Experimental results

## Al12BaO19
Measured results
melting point: 1900 °C